By experiment, one obtains for YBa2(Cu0.933Fe0.067)3O7 (ceramic, component C, high-spin Fe3+; oxygen content 7-y, for Fe, 4.2 K) a hyperfine field of 43 T. By experiment, one obtains for FeOOH (akaganeite, third of three sextets, for Fe, 4.2 K) a hyperfine field of 47.3 T. By experiment, one obtains for FeO(OH) (feroxyhite, first of two sextets, for Fe, 4.2 K) a hyperfine field of 52 T. By experiment, one obtains for TbCo2Fe2B (6i2 site, for Fe, 85 K) a hyperfine field of 18.86 T.